{"formula": "Au (0 K)", "source": "measured", "cohesive energy [kcal/mol]": 87.3}
{"formula": "Nd (enthalpy of vaporization of the solid at 298 K, 298 K)", "source": "measured", "cohesive energy [kcal/mol]": 78.3}